Values from experiment

- InP (band-edge, conduction band minimum at zone centre): electron mass (lab-measured) 0.082 m_e
- Ga2O3 (C2/m, 1e+17 carriers per cm³, β, effective mass at moderate electron concentration): electron mass (lab-measured) 0.28 m_e
- CdTe: electron mass (lab-measured) 0.089 m_e
- SiC (X-point minimum, n-type, photon energy 44.2 meV, transverse): electron mass (lab-measured) 0.26 m_e